Measured properties

Pu3Si2 (tetragonal) | experimental | unit cell a = 7.506 Å, c = 4.064 Å
CaNiBN (tetragonal) | experimental | unit cell a = 3.534 Å
ZnO (P63mc, film, wurtzite, Al-doped, on Al2O3, deposited at 400 C, 300 K) | experimental | unit cell c = 5.19 Å
Am3Te4 (I-43d, Th3P4 type) | experimental | unit cell a = 9.39 Å